Reported measurements

Pb5Sb4S11 (at 579 nm, boulangerite, in the basal plane) | lab-measured | reflectance 40 %
Al (film, at 800 nm, freshly evaporated opaque coating) | lab-measured | reflectance 85 %
Al (at 500 nm, 99.5% purity) | lab-measured | reflectance 90 %
Al0.804Ga0.196As (at 206.6 nm, pseudo-optical function, no surface overlayer correction) | lab-measured | reflectance 52 %
Cu2S (chalcocite, green light, mean over orientations) | lab-measured | reflectance 30 %
NiSb (breithauptite, white light, natural mineral, mean value) | lab-measured | reflectance 50 %
Cu (film, at 220 nm, freshly evaporated mirror coating, normal incidence) | lab-measured | reflectance 40 %
BaSO4 (at 22000 nm, baryte, along a) | lab-measured | reflectance 6 %
CoAs2 (at 546 nm, safflorite, R1, lower polarised reflectance, natural mineral, may contain Fe and Ni) | lab-measured | reflectance 54 %
SiO2 (at 22000 nm, quartz, in the basal plane) | lab-measured | reflectance 59 %
FeS2 (Pa-3, at 546 nm, pyrite) | lab-measured | reflectance 52 %
Rh (film, at 500 nm, evaporated film) | lab-measured | reflectance 77 %
Pt (at 600 nm, thick layer) | lab-measured | reflectance 64 %
Ge (at 1060 nm, typical value, 298 K) | lab-measured | reflectance 38 %
Fe (at 5000 nm, mainly polished surfaces, 298 K) | lab-measured | reflectance 91 %
Pb (at 600 nm, polished surface, 293 K) | lab-measured | reflectance 66 %
PbS (at 1200 nm) | lab-measured | reflectance 39 %
Cu (film, at 800 nm, freshly evaporated mirror coating) | lab-measured | reflectance 98 %
Rh (film, at 1500 nm, freshly evaporated) | lab-measured | reflectance 88 %
Ni (film, at 500 nm, polished electroplated coating) | lab-measured | reflectance 61 %
Ag (film, at 400 nm) | lab-measured | reflectance 94 %
Pb5Sn3Sb2S14 (P-1, at 580 nm, franckeite, R2, higher of two polarisations) | lab-measured | reflectance 37 %
PbFe4O7 (P312, at 589 nm, plumboferrite, lower of two polarisations) | lab-measured | reflectance 24 %
CaMn2O4 (at 546 nm, marokite, maximum of anisotropic reflectance, polished section) | lab-measured | reflectance 18 %
Cu2S (at 600 nm, chalcocite, mean over polished natural grains, unpolarised) | lab-measured | reflectance 28 %
Ag (at 640 nm, native silver) | lab-measured | reflectance 91 %
Cu (at 1060 nm, polished mirror, 2.3 nm smoothness) | lab-measured | reflectance 98 %
Li (at 413 nm) | lab-measured | reflectance 72 %
FeCr2O4 (Fd-3m, chromite, spinel, visible light) | lab-measured | reflectance 13 %
Ag (film, at 220 nm, fresh vacuum-deposited surface) | lab-measured | reflectance 28 %
Cu2Sb (P4/nmm, at 700 nm, cuprostibite, R1 of anisotropic polished section, natural mineral) | lab-measured | reflectance 65 %
Cu2FeSnS4 (at 370 nm, stannite, mean of natural samples, unpolarised light) | lab-measured | reflectance 21 %